Hafnium indium carbide has an energy gap of 0 eV. It is a metal.

Trihafnium tetranitride (Hf3N4) is known to have an energy gap of about 1.8 eV.

For GaHf2, the energy gap is zero.

It takes 1.96 eV to lift an electron across the energy gap of hafnium disulphide.